Values from experiment

As measured, NbO2 (293 K) is found to have an elastic constant C12 of 93 GPa. As measured, ZnS (cubic, constant E, 298 K) is found to have an elastic constant C12 of 65.34 GPa. As measured, Gd (hexagonal, 298 K) is found to have an elastic constant C12 of 24.99 GPa. NaBr (293 K) was studied experimentally, and its elastic constant C12 equals 9.7 GPa.